Measured properties

- ZnPt3O6 (powder, orthorhombic): unit cell (experimental) a = 9.953 Å, b = 7.131 Å, c = 6.287 Å
- VOSO4(H2O)5 (minasragrite): unit cell (experimental) a = 12.947 Å, b = 9.748 Å, c = 7.005 Å
- YbVO3 (orthorhombic): unit cell (experimental) a = 5.223 Å, b = 5.564 Å, c = 7.537 Å
- Ba6La2Al1.5Fe2.5O15 (P63mc): unit cell (experimental) a = 11.814 Å, c = 7.1 Å